As measured, Cu2MnAl (Fm-3m, L2_1 (Heusler), 77 K) is found to have a magnetic anisotropy constant of -0.00037 MJ/m³.